Laboratory data

HgSO4 (298 K) was studied experimentally, and its standard entropy equals 136.4 J/(mol K).